As measured, Au0.7Pt0.3 (single-phase solid solution) is found to have a resistivity of 38 μΩ cm.
Nb (Im-3m, bcc, 1073 K) was studied experimentally, and its resistivity equals 45 μΩ cm.
As measured, Zn (electrical conductivity) is found to have a resistivity of 6.1 μΩ cm.
Pb (293 K) was studied experimentally, and its resistivity equals 22 μΩ cm.
Al (Fm-3m, fcc, 99.5% purity, 293 K) was studied experimentally, and its resistivity equals 2.6 μΩ cm.
V (1073 K) was studied experimentally, and its resistivity equals 66 μΩ cm.
As measured, Pd77Cu6Si17 (amorphous, metallic glass, 298 K) is found to have a resistivity of 85 μΩ cm.
As measured, Pd0.9234Pt0.0766 (solid solution) is found to have a resistivity of 19 μΩ cm.
As measured, Nb4AlC3 (300 K) is found to have a resistivity of 75 μΩ cm.
As measured, Pt (annealed at 1000 C, 1073 K) is found to have a resistivity of 38 μΩ cm.
Rb (Im-3m, bcc, solid at melting point, 312.1 K) was studied experimentally, and its resistivity equals 14 μΩ cm.
TiSi (298 K) was studied experimentally, and its resistivity equals 63 μΩ cm.